Values from experiment

According to lab measurements, Ce (298 K) has a Young's modulus of 29.99 GPa.

According to lab measurements, Ge (derived from single-crystal elastic constants, along [100]) has a Young's modulus of 103.7 GPa.

According to lab measurements, U0.8Pu0.2O1.962 (ceramic, 95% dense, 298 K) has a Young's modulus of 180.8 GPa.

In the laboratory, V (isotropic mean value) shows a Young's modulus of 127.6 GPa.

In the laboratory, (ZrO2)0.971(Y2O3)0.029 (ceramic, tetragonal, hot pressed, 99.7% dense) shows a Young's modulus of 208.9 GPa.

According to lab measurements, Nb2AlC (ceramic) has a Young's modulus of 294 GPa.

According to lab measurements, BN (ceramic, hexagonal, hot-pressed, parallel to pressing direction, 623 K) has a Young's modulus of 55.2 GPa.

In the laboratory, Ti (polycrystal, commercially pure, selective laser melted) shows a Young's modulus of 102 GPa.

In the laboratory, Au (approximate typical value) shows a Young's modulus of 78 GPa.

In the laboratory, NiTi (martensite) shows a Young's modulus of 50 GPa.

In the laboratory, Eu shows a Young's modulus of 18.2 GPa.

According to lab measurements, C (Fd-3m, diamond, 300 K) has a Young's modulus of 1048 GPa.